Reported measurements

InP (F-43m, zincblende) by measurement -> exciton binding energy 4.8 meV